| compound | Néel temperature [K], experimental |
|---|---|
| LiCu2O2 (Pnma, upper transition TN1, to sinusoidally modulated phase) | 24.5 |
| FeCO3 | 38.5 |
| GdCo2B2 | 25 |
| La2CuO4 (K2NiF4-related, orthorhombic, approximate) | 290 |